Measured properties

composition, source, refractive index
CsI, experimental, 1.9
"MgAlBO4 (at 589 nm, sinhalite, brownish-green natural gem, highest values found, greatest principal value)", experimental, 1.7
"Ba2NaNb5O15 (at 633 nm, along a)", experimental, 2.3
"NH4Cl (at 589.3 nm, cubic, 298 K)", experimental, 1.6
"Ba0.39Sr0.61Nb2O6 (at 1064.2 nm, along c)", experimental, 2.2
"Cu (film, at 600 nm, evaporated on glass, annealed or aged)", experimental, 0.17
"AgGaS2 (at 633 nm, tetragonal (-42m), in the basal plane)", experimental, 2.6
BaBr2(H2O)2 (monoclinic), experimental, 1.7
"MnO(OH) (at 589 nm, manganite)", experimental, 2.2
"Ca6Si6O17(OH)2 (at 589 nm, xonotlite, least principal value)", experimental, 1.6
"Al2Si2O5(OH)4 (at 589 nm, dickite)", experimental, 1.6
Na8Ca3O2(SiO3)5 (at 589 nm), experimental, 1.6
"As2S3 (amorphous, film, at 601 nm, 298 K)", experimental, 2.9
"Cu (film, at 1611 nm)", experimental, 0.76
"MgCO3(H2O)5 (at 589 nm, lansfordite, single value listed)", experimental, 1.5
"Na8Sn5O2S12(H2O)32 (at 589 nm, middle principal value)", experimental, 1.8
"PbSO4 (at 589 nm, anglesite, middle principal value)", experimental, 1.9
"Na0.349K0.012Ca0.639Al1.639Si2.361O8 (at 589 nm, labradorite, natural sample, formula from mol% Ab-An-Or, least principal value)", experimental, 1.6
"Ba0.77Ca0.23TiO3 (at 514 nm, perovskite, in the basal plane, 298 K)", experimental, 2.5
ZnS (average index), experimental, 2.4
"Cr3Si (film, at 399.9 nm, polycrystalline film)", experimental, 1.3
"GaAs (at 871 nm, at the bandgap wavelength)", experimental, 3.7
"BaTiO3 (at 800 nm, thin-film databook value)", experimental, 2.4
"SnO2 (at 580 nm, thin-film databook value)", experimental, 2.1
"BaFeSi4O10 (at 589 nm, gillespite, in the basal plane)", experimental, 1.6
Cu (at 4200 nm), experimental, 1.9
"NaAlSi3O8 (at 589 nm, low albite, Al,Si-ordered, least principal value)", experimental, 1.5
"CsF (extrapolated to infinite wavelength, coordination number 6)", experimental, 1.5
"MgSiO3 (Pbca, at 589 nm, enstatite, natural green gem, contains some Fe, least principal value)", experimental, 1.7
"BaCO3 (Pnma, at 589 nm, witherite, middle principal value)", experimental, 1.7
LuAlO3 (Ce-doped), experimental, 2
Cu (at 516.6 nm), experimental, 1.1